{"formula": "K2ReCl6 (room temperature value, reported with Weiss constant of 90 K, for Re, 298 K)", "source": "experimental", "effective paramagnetic moment [μB]": 3.72}
{"formula": "NpN (for Np)", "source": "experimental", "effective paramagnetic moment [μB]": 2.13}
{"formula": "Mn5N2 (for Mn, 93 to 803 K)", "source": "experimental", "effective paramagnetic moment [μB]": 3.94}
{"formula": "MnO (above the Néel temperature, for Mn)", "source": "experimental", "effective paramagnetic moment [μB]": 5.9}
{"formula": "Ce2In3 (fit above about 73 K, for Ce)", "source": "experimental", "effective paramagnetic moment [μB]": 2.73}
{"formula": "CrBr2(H2O)6 (for Cr, 206.5 K)", "source": "experimental", "effective paramagnetic moment [μB]": 4.96}
{"formula": "NaFeF3 (for Fe)", "source": "experimental", "effective paramagnetic moment [μB]": 4.53}
{"formula": "MnTe (P63/mmc, for Mn)", "source": "experimental", "effective paramagnetic moment [μB]": 5.97}
{"formula": "Fe0.748Al0.252 (for Fe, 1350 to 1500 K)", "source": "experimental", "effective paramagnetic moment [μB]": 3.45}
{"formula": "La1.85Sr0.15Cu0.99Fe0.01O4 (oxygen content 4-y, for Fe)", "source": "experimental", "effective paramagnetic moment [μB]": 3}
{"formula": "ReCl5 (from chi*T at the stated temperature, no Weiss correction, for Re, 77 K)", "source": "experimental", "effective paramagnetic moment [μB]": 1.27}
{"formula": "Fe (Curie-Weiss fit above Tc, for Fe)", "source": "experimental", "effective paramagnetic moment [μB]": 3.13}
{"formula": "TmBa2Cu3O6.07 (tetragonal, vacuum annealed, oxygen-deficient, for Tm)", "source": "experimental", "effective paramagnetic moment [μB]": 7.69}
{"formula": "MnCl2 (for Mn)", "source": "experimental", "effective paramagnetic moment [μB]": 5.61}
{"formula": "PrCo2Si2 (for Pr)", "source": "experimental", "effective paramagnetic moment [μB]": 3.7}
{"formula": "GdPt2 (for Gd)", "source": "experimental", "effective paramagnetic moment [μB]": 8.1}